Measured properties

In the laboratory, GaSb (F-43m, zincblende, 300 K) shows a zone-centre TO phonon of 26.8 meV.
According to lab measurements, CuBr (F-43m, zincblende, 4 K) has a zone-centre TO phonon of 16.8 meV.